Experimental results

When Ge2Sb2Te5 (amorphous, for Ge-Te) is measured, the bond length is 2.6 Å.